Experiment gives Xe (solid, solidified gas) a density of 3.77 g/cm³.